{"formula": "NaAlSi3O8 (low albite, triclinic; x2 parallel to b, x1 perpendicular to b and c)", "source": "experimental", "elastic constant C34 [GPa]": -8.7}
{"formula": "NaAlSi3O8 (low albite, x2 parallel to b, x1 perpendicular to b and c)", "source": "experimental", "elastic constant C34 [GPa]": -8.7}